Values from experiment

## CeNi5 (polycrystal, approximate Curie-Weiss fit above 130 K; intermediate-valence Ce)
Experimental results
Curie-Weiss temperature: -120 K

## FeBr2 (P-3m1)
Experimental results
Curie-Weiss temperature: 6 K

## La0.5Ca0.5MnO3 (Curie-Weiss fit at 1610 Oe)
Experimental results
Curie-Weiss temperature: 248 K

## NiCl2
Experimental results
Curie-Weiss temperature: 77.6 K

## Gd3Rh2 (polycrystal, tetragonal Y3Rh2 type)
Experimental results
Curie-Weiss temperature: 56 K

## NpRh3 (Pm-3m, AuCu3 type)
Experimental results
Curie-Weiss temperature: -483 K

## CrAs0.4Sb0.6
Experimental results
Curie-Weiss temperature: 13 K

## CoMnGaO4 (spinel)
Experimental results
Curie-Weiss temperature: -264 K

## ErAl2 (Fd-3m, C15)
Experimental results
Curie-Weiss temperature: 16 K

## Dy0.4Ho0.6Al2
Experimental results
Curie-Weiss temperature: 39 K

## V3O7 (high-temperature fit)
Experimental results
Curie-Weiss temperature: 4 K

## MnDy4Se7
Experimental results
Curie-Weiss temperature: -10 K

## GdRh4B4 (Curie-Weiss fit just above the ordering temperature)
Experimental results
Curie-Weiss temperature: 5.6 K

## Ag5V3F14 (powder)
Experimental results
Curie-Weiss temperature: -34 K

## ReCl5 (Curie-Weiss fit above about 110 K)
Experimental results
Curie-Weiss temperature: -266 K

## EuSe
Experimental results
Curie-Weiss temperature: 9 K

## TbS
Experimental results
Curie-Weiss temperature: -35.5 K

## La1.85Sr0.15Cu0.98Ga0.02O4 (low-temperature Curie-Weiss fit with constant term, within 1 K)
Experimental results
Curie-Weiss temperature: 0 K

## U0.95Th0.05Al2 (Curie-Weiss fit above 60 K)
Experimental results
Curie-Weiss temperature: -234 K

## CePt3Si (P4mm, CePt3B type, modified Curie-Weiss fit above about 50 K)
Experimental results
Curie-Weiss temperature: -46 K

## Pd2MnIn (L2_1/B2, slow-cooled)
Experimental results
Curie-Weiss temperature: -50 K

## Li25C70 (powder, orthorhombic, nominal composition; Curie-Weiss fit with constant term; only 0.0311 spin per C70)
Experimental results
Curie-Weiss temperature: -0.95 K

## Co0.80Ni0.20Al (Curie-Weiss fit with temperature-independent term)
Experimental results
Curie-Weiss temperature: -113 K

## DyCo4B4
Experimental results
Curie-Weiss temperature: -3 K

## Eu0.35Nd0.65O0.35N0.65 (Fm-3m, NaCl type)
Experimental results
Curie-Weiss temperature: 26 K

## CsCuCl3 (fit below 418 K Jahn-Teller transition, corrected for Van Vleck paramagnetism, in the basal plane)
Experimental results
Curie-Weiss temperature: 10 K

## CeAl3
Experimental results
Curie-Weiss temperature: -43 K

## CeScO3 (Pnma, orthorhombic, Pnma, Curie-Weiss fit 100-250 K)
Experimental results
Curie-Weiss temperature: -50 K

## Fe0.91Co0.09S
Experimental results
Curie-Weiss temperature: -1200 K

## RbO2 (III)
Experimental results
Curie-Weiss temperature: -26 K

## Ce2Sn5
Experimental results
Curie-Weiss temperature: -43 K

## RuEuCeSr2Cu2O10 (ceramic, Ru-1222, Ru contribution after subtracting Nb analogue, at 10 kOe)
Experimental results
Curie-Weiss temperature: 146 K